Measured properties

According to lab measurements, RbBr (220 K) has a density of 3.378 g/cm³.

According to lab measurements, Ba7Sn5S15 (hexagonal, calculated from X-ray cell) has a density of 4.411 g/cm³.